Values from experiment

Q: What magnetic order has been measured for CeSb (type I or IA)?
A: antiferromagnetic.

Task: give the experimental result for Cs2FeBr5(H2O).
Answer: magnetic order antiferromagnetic

Task: give the experimental result for RbMnCl3 (weak ferromagnetism suggested).
Answer: magnetic order antiferromagnetic

Task: give the experimental result for MgCr2O4 (spinel, helical, moments in (001) plane, tetragonally distorted below transition).
Answer: magnetic order antiferromagnetic

Q: What magnetic order has been measured for Na2Fe5Si8O22(OH)2 (crocidolite (riebeckite), amphibole, natural mineral)?
A: antiferromagnetic.

Task: give the experimental result for CuCrSe2.
Answer: magnetic order antiferromagnetic

Task: give the experimental result for CoFeNi (fcc).
Answer: magnetic order ferromagnetic

Q: What magnetic order has been measured for La0.67Na0.33MnO3 (R-3c, ceramic, rhombohedral perovskite)?
A: ferromagnetic.

Q: What magnetic order has been measured for (NH3)KRb2C60 (powder)?
A: antiferromagnetic.

Task: give the experimental result for La2CuO4 (stoichiometric, undoped).
Answer: magnetic order antiferromagnetic

Q: What magnetic order has been measured for HoNiO3 (perovskite)?
A: antiferromagnetic.

Q: What magnetic order has been measured for Ba6Mn4ZnO15 (powder, 120 degree spin structure, seen at 1.7 K)?
A: antiferromagnetic.

Task: give the experimental result for Cr2S3 (rhombohedral).
Answer: magnetic order ferrimagnetic

Task: give the experimental result for Pr0.5Sr0.38Ca0.12MnO3 (perovskite).
Answer: magnetic order antiferromagnetic

Task: give the experimental result for Yb2Ir2O7 (Fd-3m, pyrochlore).
Answer: magnetic order antiferromagnetic

Q: What magnetic order has been measured for HoNi2Ge2?
A: antiferromagnetic.